Values from experiment

- Gd2Fe14B (16k2 site, for Fe, 4.2 K): hyperfine field (experimental) 35.9 T
- NiFe2O4 (Fe3+, for Fe, 298 K): hyperfine field (experimental) 51 T
- EuSe (antiferromagnetic NSNS spin structure, for Eu): hyperfine field (experimental) 26.2 T
- BaFe11MnO19 (powder, hexaferrite, 4f2 site, for Fe, 300 K): hyperfine field (experimental) 50.6 T
- BaFe12O19 (hexaferrite, 12k site, for Fe, 80 K): hyperfine field (experimental) 50.6 T
- TmAl (low temperature, electronic ground state only, for Tm): hyperfine field (experimental) 670 T
- LuFe2 (Fd-3m, cubic Laves, for Fe, 300 K): hyperfine field (experimental) 18.5 T
- Ba2Co2Fe12O22 (Y-type hexaferrite, average over sites, for Fe, 78 K): hyperfine field (experimental) 50.8 T
- BaFe12O19 (polycrystal, M-type hexaferrite, 12k site, for Fe, 298 K): hyperfine field (experimental) 41.1 T
- Fe2F5(H2O)2 (powder, inverse weberite, Fe3+ site, for Fe, 4.2 K): hyperfine field (experimental) 53.8 T
- Fe (dilute impurity in iron host, for Ir): hyperfine field (experimental) 147 T
- HoCo12B6 (R-3m, powder, SrNi12B6 type, 18h site, dilute 57Fe dopant on Co site, for Fe, 4.2 K): hyperfine field (experimental) 15.5 T